Measured properties

- C (Fd-3m, diamond): transverse speed of sound (experimental) 11650 m/s
- Pb0.98Mn0.02Te: transverse speed of sound (experimental) 1543 m/s
- NaCN (Fm-3m, cubic, NaCl type (NaCN I), slow transverse mode, along [110], 353 K): transverse speed of sound (experimental) 720 m/s
- Bi2Sr2CaCu2O8 (ceramic, Bi2212, highly textured, along 45 deg to ab-plane, 290 K): transverse speed of sound (experimental) 2150 m/s
- H2O (polycrystal, ice, natural Antarctic ice sheet, upper refracting layer, field measurement, 248.95 K): transverse speed of sound (experimental) 1937 m/s
- V (polycrystal, bcc): transverse speed of sound (experimental) 2805 m/s
- CdSe (hexagonal, class 6mm, piezoelectrically stiffened shear mode v4D): transverse speed of sound (experimental) 1540 m/s
- La1.6667Yb0.3333Zr2O7 (ceramic, trace second phase, about 98% dense): transverse speed of sound (experimental) 3736.4 m/s